Table 2. Band gap of some solids
Material	Eg (eV)
manganese monoxide (MnO)	3.6
CaMnBi₂	0